Reported measurements

## SiO2 (quartz, at 10 MHz, along c, 290 to 295 K)
Lab-measured results
static permittivity: 4.27

## Ba0.95Sr0.05(Y0.5Ta0.5)O3 (ceramic, perovskite, at microwave frequency)
Lab-measured results
static permittivity: 33